| composition | magnetic order, experimental |
|---|---|
| GdAlO3 (zero-field ground state) | antiferromagnetic |
| NdRhGe (Pnma, TiNiSi type) | antiferromagnetic |
| Y0.9Ho0.1 (helical, at low temperature) | antiferromagnetic |
| Fe2O3 (α, hematite, canted) | antiferromagnetic |
| CuF2 (rutile-related) | antiferromagnetic |
| EuAl2Ge2 | antiferromagnetic |
| Sm3Fe5O12 (Ia-3d, garnet) | ferrimagnetic |
| TbCrO3 (orthorhombic) | antiferromagnetic |
| USb (Fm-3m, NaCl structure, type I, moments along [001]) | antiferromagnetic |
| GeNi2O4 (spinel) | antiferromagnetic |
| Cs0.75Cr1.125(Cr(CN)6)(H2O)5 | ferrimagnetic |
| RbMnFe(CN)6 (powder, low-temperature tetragonal) | ferromagnetic |
| ErFeO3 (canted Fe sublattice with weak ferromagnetism; Er orders separately at low temperature) | antiferromagnetic |
| Er2Mn2O7 (Fd-3m, cubic pyrochlore) | ferromagnetic |
| NdCo4B (P6/mmm, CeCo4B type) | ferromagnetic |
| CoCrFeNiAl0.25 (fcc, homogenized; paramagnetic at 300 K, 5 K) | ferromagnetic |
| U2Pd2In (tetragonal) | antiferromagnetic |
| UAs (Fm-3m, NaCl type, type 1a below 64 K, type 1 above) | antiferromagnetic |
| CaFeAsF (powder, stripe type in ab plane) | antiferromagnetic |
| MnO2 (helicoidal noncollinear structure) | antiferromagnetic |
| Dy (below about 87 K, moments near basal plane; helical antiferromagnet above) | ferromagnetic |
| K2Fe4Se5 (I4/m, iron-vacancy-ordered phase) | antiferromagnetic |
| Ba2Zn1.5Fe12.5O22 (Y-type hexagonal ferrite) | ferrimagnetic |
| La0.5Ca0.5MnO3 (charge ordered, ferromagnetic at higher temperature) | antiferromagnetic |